Experimental results

- Ag3SI (Pm-3m, β): density (experimental) 6.9 g/cm³
- CuCl2(H2O)2 (Pmna, eriochalcite, synthetic): density (experimental) 2.5 g/cm³